Reported measurements

Al (chemical diffusion, 0.03 at% Be, for Be, 773 to 908 K) by measurement -> activation energy of diffusion 43.1 kcal/mol
Mg (chemical diffusion, solid solution range, for Ce, 773 to 871 K) by measurement -> activation energy of diffusion 42 kcal/mol
Tl (P63/mmc, hcp, for Au, along a, 393 to 499 K) by measurement -> activation energy of diffusion 5.2 kcal/mol
Al (for Mg, 668 to 850 K) by measurement -> activation energy of diffusion 28.6 kcal/mol
Cu0.69Zn0.31 (α, for Cu, 853 to 1178 K) by measurement -> activation energy of diffusion 41.9 kcal/mol
Pb (for Pb, 480 to 596 K) by measurement -> activation energy of diffusion 26.06 kcal/mol
Co0.85Cr0.15 (for Co) by measurement -> activation energy of diffusion 95 kcal/mol
U0.59Zr0.41 (polycrystal, for Zr, 1173 to 1338 K) by measurement -> activation energy of diffusion 28.3 kcal/mol
Ni (fcc, for Ni) by measurement -> activation energy of diffusion 67.2 kcal/mol
Fe (Im-3m, alpha and delta, measured at 773-1123 and 1683-1743 K, for N, 773 to 1743 K) by measurement -> activation energy of diffusion 18.9 kcal/mol
Th (β, 25-220 ppm O, for O, 1713 to 1973 K) by measurement -> activation energy of diffusion 11 kcal/mol
Ta (Im-3m, bcc, high-temperature term of two-exponential fit, for Ta) by measurement -> activation energy of diffusion 123.3 kcal/mol
Fe3O4 (for Fe, 1072 to 1260 K) by measurement -> activation energy of diffusion 55 kcal/mol
Na2Si3O7 (amorphous, glass, self-diffusion, for Na, 493 to 693 K) by measurement -> activation energy of diffusion 16.9 kcal/mol
Ti (Im-3m, polycrystal, β, lower-energy term of two listed, for Ni, 1198 to 1873 K) by measurement -> activation energy of diffusion 29.6 kcal/mol
Fe0.6Ni0.4 (γ, chemical interdiffusion, for Ni, 1273 to 1563 K) by measurement -> activation energy of diffusion 75.8 kcal/mol